As measured, Co is found to have a saturation magnetisation of 1.802 T.
As measured, Co0.88Cr0.12 (P63/mmc, film, hcp, 44 nm film on Si, 298 K) is found to have a saturation magnetisation of 1.508 T.
As measured, SrFe12O19 (298 K) is found to have a saturation magnetisation of 0.478 T.
As measured, Gd3Fe5O12 (Ia-3d, garnet, 298 K) is found to have a saturation magnetisation of 0.0056 T.
As measured, Mg0.95Mn0.19Ni0.1Ti0.1Fe1.66O4 (ceramic, 298 K) is found to have a saturation magnetisation of 0.1696 T.
As measured, Fe0.452Ni0.548 (composition converted from nominal wt% Ni) is found to have a saturation magnetisation of 1.5 T.
As measured, FeCo is found to have a saturation magnetisation of 2.281 T.
As measured, Co2Mn0.6Fe0.4Si (film, Heusler, single-crystal film) is found to have a saturation magnetisation of 1.257 T.
As measured, EuO is found to have a saturation magnetisation of 2.36 T.
Ni (0 K) was studied experimentally, and its saturation magnetisation equals 0.63 T.
Fe3O4 (film, recording medium film) was studied experimentally, and its saturation magnetisation equals 0.5 T.
As measured, Sm0.6Gd0.4Co5 (298 K) is found to have a saturation magnetisation of 0.73 T.
Mg1.154Mn0.137Fe1.760O4 (ceramic, 8% porosity, 77 K) was studied experimentally, and its saturation magnetisation equals 0.196 T.
As measured, Fe (α, 273 K) is found to have a saturation magnetisation of 2.158 T.
Ga0.97Mn0.03As (film, magnetisation perpendicular to film plane) was studied experimentally, and its saturation magnetisation equals 0.0427 T.
Ni0.468Fe0.532 (saturation induction, technical alloy) was studied experimentally, and its saturation magnetisation equals 1.55 T.